Laboratory data

According to lab measurements, UN1.674 (α, 298 K) has a formation enthalpy of -390.8 kJ/mol. In the laboratory, Sb4O6 (298.15 K) shows a formation enthalpy of -1441 kJ/mol. In the laboratory, LiH (298.15 K) shows a formation enthalpy of -90.5 kJ/mol. In the laboratory, Rb2O (298 K) shows a formation enthalpy of -339 kJ/mol.